Laboratory data

composition	unit cell (measured)
Ag0.43(VO)(PO4)(H2O)2	a = 6.287 Å, b = 6.283 Å, c = 13.24 Å
Ca10(PO4)6(OH)2 (P63/m, hexagonal hydroxyapatite)	a = 9.43 Å, c = 6.891 Å